Reported measurements

When PbSe (298 K) is measured, the unit cell is a = 6.124 Å. Researchers measured BaAl2Si2O8 (celsian, monoclinic) and found that its unit cell is a = 8.627 Å, b = 13.045 Å, c = 14.408 Å. Researchers measured V8C7 (P4332, cubic, ordered) and found that its unit cell is a = 8.332 Å. When DyCrAl8 (hexagonal) is measured, the unit cell is a = 10.75 Å, c = 17.6 Å. When Co3Sn2 (hexagonal, high-temperature) is measured, the unit cell is a = 4.162 Å, c = 5.233 Å. When MgY (cubic) is measured, the unit cell is a = 3.76 Å. Researchers measured CdS (P63mc, greenockite) and found that its unit cell is a = 4.137 Å, c = 6.716 Å. Researchers measured MgAg (Pm-3m, CsCl type (B2)) and found that its unit cell is a = 3.305 Å. When PbLu2S4 (orthorhombic, CaFe2O4 type) is measured, the unit cell is b = 14.07 Å. When Cu2GeSe3 (tetragonal) is measured, the unit cell is a = 5.595 Å. When Cu17.6Fe17.6S32 (I-43m, talnakhite) is measured, the unit cell is a = 10.597 Å. When CaB2O4 (calciborite) is measured, the unit cell is a = 8.38 Å, b = 13.82 Å, c = 5.006 Å.